- Ge (acceptor, second level, for Pt): defect level above the valence band (lab-measured) 0.5 eV
- Ge (acceptor, for Zn, 4 K): defect level above the valence band (lab-measured) 0.032 eV
- Ge (first acceptor level, Au0/Au-, substitutional, for Au): defect level above the valence band (lab-measured) 0.15 eV
- Ge (acceptor, for Mn, 300 K): defect level above the valence band (lab-measured) 0.3 eV
- Si (donor, interstitial Cr-acceptor Ga pair, for CrGa pair): defect level above the valence band (lab-measured) 0.48 eV
- Si (labelled A (hole trap), implanted impurity, for Be): defect level above the valence band (lab-measured) 0.45 eV
- ZnS (F-43m, zinc blende, acceptor, for Cu): defect level above the valence band (lab-measured) 1.2 eV
- Si (electron-irradiated, for interstitial aluminium-substitutional aluminium pair): defect level above the valence band (lab-measured) 0.23 eV